UIr2Si2 is a metal, with no band gap. IrSn2 is a metal (E_g = 0 eV). IrSiY is a metal (E_g = 0 eV). Na2IrO3's band gap is approximately 0.42 eV.